Reported measurements

In the laboratory, YbCo2Zn18.8Ga1.2 (for Yb, along [111], 100 to 300 K) shows an effective paramagnetic moment of 4.3 μB.
According to lab measurements, Nd2O3 (body-centered cubic, for Nd) has an effective paramagnetic moment of 3.7 μB.